Laboratory data

formula	unit cell (lab-measured)
CdCl2 (R-3m, CdCl2 type)	c = 17.457 Å
Cu (Fm-3m, fcc)	a = 3.607 Å
Ba2BiIrO6 (rhombohedral, hexagonal axes, 300 K)	a = 6.001 Å, c = 14.75 Å
Ru0.5Pt0.5O2 (powder, orthorhombic CaCl2 type)	a = 4.475 Å, b = 4.539 Å, c = 3.129 Å
Zn (P63/mmc, hcp, 298 K)	a = 2.664 Å, c = 4.945 Å
NdAsS4 (orthorhombic)	a = 8.31 Å, b = 8.07 Å, c = 16.27 Å
Mg2VO4 (Fd-3m, spinel)	a = 8.4 Å
Na3.06K0.97Mg0.38Ca0.05Sr0.03Ba0.02Al5.15Si30.86O72(H2O)17.25 (ferrierite, natural sample, analysed composition)	a = 18.9 Å, b = 14.141 Å, c = 7.487 Å
CrNbN (Z-phase, tetragonal)	a = 3.037 Å, c = 7.391 Å
As2S3 (orpiment)	a = 11.475 Å, b = 9.577 Å, c = 4.256 Å
K2SeO4 (oP28)	a = 6.02 Å
WO3 (β (orthorhombic, Pcnb), 623 K)	a = 7.331 Å, b = 7.573 Å, c = 7.74 Å
K2Mg2V10O28(H2O)16	a = 8.829 Å, b = 10.738 Å, c = 11.091 Å
BN (F-43m, zincblende, 300 K)	a = 3.61 Å
MgCuGe (P4/nmm, AsCuMg type)	a = 4.007 Å, c = 6.297 Å
Al2(PO4)F2(OH)(H2O)7 (fluellite)	a = 8.546 Å, b = 11.222 Å, c = 21.158 Å
KFe2Al3Si2O10(OH)2 (siderophyllite-1M, 298 K)	a = 5.37 Å, b = 9.3 Å, c = 10.27 Å
Ni44.6Mn29.1Ga20.1Co6.2 (tetragonal nonmodulated martensite, above 379 K transition, a is the unique long axis)	a = 6.54 Å
CaI10(H2O)7	a = 9.83 Å, b = 15.192 Å, c = 9.572 Å
FeNb3Se10	c = 10.271 Å
K3Sm(NH2)6 (powder)	a = 6.685 Å, b = 11.57 Å, c = 7.095 Å
In (face-centered tetragonal, face-centred tetragonal cell)	a = 4.59 Å, c = 4.94 Å
Co2MnSi (bulk)	a = 5.654 Å
Mg(B0.9802C0.0198)2 (polycrystal, magnesium stearate doped tape, C content estimated from a axis, minor MgO)	a = 3.076 Å, c = 3.527 Å